Values from experiment

- KCN (298 K): heat capacity (measured) 66 J/(mol K)
- Ag (99.9% pure, 293 K): heat capacity (measured) 25 J/(mol K)
- PbS (galena, 298 K): heat capacity (measured) 49 J/(mol K)
- Ce: heat capacity (measured) 26 J/(mol K)